Table 4. Band gap of some solids
Material	$E_g$ (eV)
SrZnSnS4	2.83
NdSF	2.6